InN (P63mc, wurtzite, with GaN) by measurement -> size of the valence band offset 1.05 eV
InN (with AlN) by measurement -> size of the valence band offset 1.81 eV
InN (P63mc, film, wurtzite, in situ cleaved nonpolar a-plane surface, polarisation-free, with GaN, InN's edge is higher) by measurement -> size of the valence band offset 0.8 eV
CuGaSe2 (chalcopyrite, with ZnSe) by measurement -> size of the valence band offset 0.6 eV
ZnO (polycrystal, thermally deposited CdS overlayer, with CdS) by measurement -> size of the valence band offset 1.2 eV
GaAs (cubic, with GaN) by measurement -> size of the valence band offset 1.84 eV
ZnSe (film, (001) face, Ga-rich interface, upper end of observed variation, with GaAs) by measurement -> size of the valence band offset 1.1 eV
Al0.5Ga0.5As (n-type AlGaAs on semi-insulating GaAs, measured on cleaved (110) cross-section, with GaAs) by measurement -> size of the valence band offset 0.35 eV
AlAs (with Al0.37Ga0.63As) by measurement -> size of the valence band offset 0.34 eV
GaSb (with Si) by measurement -> size of the valence band offset 0.05 eV
Bi2O3 (α, core-shell heterojunction powder, type II, with BiOCl, BiOCl's edge is higher) by measurement -> size of the valence band offset 0.28 eV
Si (barrier for hole injection from Si into gate oxide, with SiO2, Si's edge is higher) by measurement -> size of the valence band offset 4.6 eV
InP ((001) face, with SrF2) by measurement -> size of the valence band offset 6.4 eV
SiH0.1 (amorphous, film, hydrogenated amorphous heterojunction, both deposition orders, with SiO1.9H0.09, SiH0.1's edge is higher) by measurement -> size of the valence band offset 4.1 eV
Si (amorphous, film, hydrogenated a-Si:H on crystalline Si, a-Si:H edge lower, weighted average over dopings and thicknesses, with Si) by measurement -> size of the valence band offset 0.458 eV
Ga2O3 (β, Ga2O3 deposited by PLD, with AlN, AlN's edge is higher) by measurement -> size of the valence band offset 0.55 eV
CdTe (zincblende, light hole, strained quantum well, approximate, with MnTe, CdTe's edge is higher) by measurement -> size of the valence band offset 0.16 eV
Al2O3 (PEALD Al2O3, with GaN, GaN's edge is higher) by measurement -> size of the valence band offset 2.1 eV
ZnO (CdS evaporated on sputtered polycrystalline ZnO, with CdS, CdS's edge is higher, 298 K) by measurement -> size of the valence band offset 1.1 eV
In0.52Al0.48As ((100) face, average, InGaAs on InAlAs(100), with In0.53Ga0.47As) by measurement -> size of the valence band offset 0.22 eV
GaN (P63mc, (0001) face, 2H, with SiO2, GaN's edge is higher) by measurement -> size of the valence band offset 2 eV
HfO2 (amorphous, film, approximate, with SiC) by measurement -> size of the valence band offset 1.74 eV
AlSb (with GaSb) by measurement -> size of the valence band offset 0.45 eV
SiO2 (amorphous, film, with Si, Si's edge is higher) by measurement -> size of the valence band offset 4.8 eV